Values from experiment

By experiment, one obtains for ReB2 (ReB2 type (hP6), for B-B) a bond length of 1.8 Å.
Measurements on Ga (α, for Ga-Ga) yield a bond length of 2.5 Å.
By experiment, one obtains for Mn(BH4)2 (P3112, rigid BH4 tetrahedra, not corrected for libration or electron-cloud shift, for B-H) a bond length of 1.1 Å.
By experiment, one obtains for Pd5AlI2 (I4/mmm, for Pd-Pd) a bond length of 2.7 Å.
Measurements on GeTe (rhombohedral, distorted arsenic type, for Ge-Te, 300 K) yield a bond length of 2.8 Å.
Measurements on MgSO4(H2O)4 (water-sulfate bond with O...O 2.84 A, for O-H) yield a bond length of 0.97 Å.
By experiment, one obtains for SiO2 (P6222, β-quartz, for Si-O) a bond length of 1.6 Å.
By experiment, one obtains for KB5O6(OH)4(H2O)2 (water, second H, for O-H) a bond length of 0.95 Å.